{"formula": "Nb2O5 (film, at 632.8 nm, sputtered in 100% oxygen)", "source": "lab-measured", "refractive index": 2.297}